Values from experiment

Cs2SnBr6 (nu3 (t1u) mode, 298 K) was studied experimentally, and its highest zone-centre phonon equals 222 cm⁻¹.
Si (Fd-3m, diamond) was studied experimentally, and its highest zone-centre phonon equals 521 cm⁻¹.
As measured, C (Fd-3m, diamond) is found to have a highest zone-centre phonon of 1332.3 cm⁻¹.
CuInS2 (I-42d, roquesite, LO, Γ4 symmetry, 4.5 K) was studied experimentally, and its highest zone-centre phonon equals 352 cm⁻¹.
As measured, Ge (Fd-3m, diamond) is found to have a highest zone-centre phonon of 300.6 cm⁻¹.
SbI3 (R-3, powder, Au mode, dispersed in Nujol) was studied experimentally, and its highest zone-centre phonon equals 177 cm⁻¹.
K6C60 (film, highest Raman-active mode) was studied experimentally, and its highest zone-centre phonon equals 1476 cm⁻¹.
As measured, ZnO (P63mc, wurtzite, E1(LO)) is found to have a highest zone-centre phonon of 580 cm⁻¹.
Te (P3121, trigonal selenium type, E LO) was studied experimentally, and its highest zone-centre phonon equals 145 cm⁻¹.
AgI (β, A1 and E1 LO, 80 K) was studied experimentally, and its highest zone-centre phonon equals 124 cm⁻¹.
SiC (F-43m, zincblende, LO) was studied experimentally, and its highest zone-centre phonon equals 972 cm⁻¹.
As measured, PbF2 (Fm-3m, fluorite, F1u LO mode) is found to have a highest zone-centre phonon of 337.5 cm⁻¹.
As measured, CuAlS2 (I-42d, LO, Γ5 mode, 298 K) is found to have a highest zone-centre phonon of 497 cm⁻¹.
SrTiO3 (cubic, LO mode, 296 K) was studied experimentally, and its highest zone-centre phonon equals 817 cm⁻¹.
NH4Br (P-43m, phase II, disordered cubic (CsCl type), F2 N-H stretch (nu3), highest Raman-active fundamental, 300 K) was studied experimentally, and its highest zone-centre phonon equals 3135 cm⁻¹.
As measured, TiO2 (P42/mnm, rutile, highest Raman-active mode; infrared modes not listed) is found to have a highest zone-centre phonon of 826 cm⁻¹.